As measured, PbS (halite, density-of-states) is found to have a hole mass of 0.1 m_e. As measured, SiC (hexagonal, density-of-states, 300 K) is found to have a hole mass of 1 m_e.